Researchers measured Cr7C3 (hexagonal, theoretical (fully dense)) and found that its density is 6.92 g/cm³.
When Mn0.1NbS2 (hexagonal) is measured, the density is 4.42 g/cm³.
When MgAl2O4 (spinel, mean value for mineral) is measured, the density is 3.6 g/cm³.
When Hf (hcp) is measured, the density is 13.36 g/cm³.
When Al2O3 (at 273 or 293 K) is measured, the density is 3.98 g/cm³.
Researchers measured Fe3S4 (Fd-3m, greigite, calculated from X-ray cell) and found that its density is 4.079 g/cm³.
Researchers measured KOH (298 K) and found that its density is 2.12 g/cm³.
Researchers measured Cr3C2 (orthorhombic, theoretical density) and found that its density is 6.7 g/cm³.
When Nd2S3 (γ) is measured, the density is 5.5 g/cm³.
Researchers measured MnO2 (P42/mnm, pyrolusite, 298 K) and found that its density is 5.233 g/cm³.
Researchers measured CrSi2 (experimental, not X-ray density, 298 K) and found that its density is 4.93 g/cm³.
When CoO (cubic) is measured, the density is 6.46 g/cm³.
Researchers measured KAlSi3O8 (C2/m, orthoclase) and found that its density is 2.55 g/cm³.
When Zr (hexagonal, 273 K) is measured, the density is 6.5 g/cm³.
Researchers measured ZnF2(H2O)4 (orthorhombic) and found that its density is 2.3 g/cm³.
When Pt(NH3)2Cl2 (P21/c) is measured, the density is 3.8 g/cm³.
When (NH4)2S2O8 (P21/c) is measured, the density is 1.982 g/cm³.
When Ag2S (P21/c, acanthite, calculated from X-ray cell) is measured, the density is 7.27 g/cm³.
When SrAlF4(OH)(H2O) (C2/c, acuminite, calculated from X-ray cell) is measured, the density is 3.305 g/cm³.
Researchers measured Pr (293 K) and found that its density is 6.8 g/cm³.
Researchers measured Hg3Br2Te2 (powder) and found that its density is 7.28 g/cm³.
When AgGaGe3S8 (orthorhombic, calculated from X-ray cell) is measured, the density is 3.4971 g/cm³.
Researchers measured GeBi6Te10 (trigonal, from X-ray cell) and found that its density is 7.769 g/cm³.
Researchers measured LiCl (120 K) and found that its density is 2.1205 g/cm³.
Researchers measured FeO(OH) (goethite) and found that its density is 4.268 g/cm³.
When Kr (solid, 110 K) is measured, the density is 2.82 g/cm³.
When Hg2Cl2 (I4/mmm, calomel, X-ray density) is measured, the density is 7.269 g/cm³.
When Co(ClO4)2 (R-3m) is measured, the density is 2.95 g/cm³.
Researchers measured FePtCl6(H2O)6 (hexagonal) and found that its density is 2.714 g/cm³.
When CuAlGeS4 (tetragonal, directly measured density) is measured, the density is 3.35 g/cm³.
When Nd0.667TiO3 (theoretical (X-ray) density) is measured, the density is 5.8 g/cm³.
Researchers measured Y3Al5O12 (garnet, Nd-doped, about 1%) and found that its density is 4.56 g/cm³.